Experiment gives Mo (bcc, 298 K) a unit cell of a = 3.148 Å.
Experiment gives Pb4(Co2(B(OH)2P2O8)(PO4)2)Cl (trigonal) a unit cell of a = 9.751 Å, c = 91.06 Å.
Experiment gives TaSe2 (P63/mmc, 4Hb) a unit cell of c = 25.143 Å.
Experiment gives Ce (P63/mmc, double hcp (ABAC), form appearing below -23 C on cooling) a unit cell of a = 3.68 Å, c = 11.92 Å.